Values from experiment

[measured] Pt (fcc): vacancy formation energy = 1.5 eV